Laboratory data

According to lab measurements, Hg (R-3m, α-Hg, 83 K) has an elastic constant C14 of 4.7 GPa.
According to lab measurements, Bi (80 K) has an elastic constant C14 of 8.05 GPa.
In the laboratory, Be2SiO4 (phenacite, 298 K) shows an elastic constant C14 of 0.1 GPa.
According to lab measurements, LiNbO3 (R3c, congruent composition) has an elastic constant C14 of 8.3 GPa.
According to lab measurements, Te (trigonal, 293 K) has an elastic constant C14 of 13.7 GPa.
According to lab measurements, La3Ga5SiO14 (P321, langasite) has an elastic constant C14 of -14.12 GPa.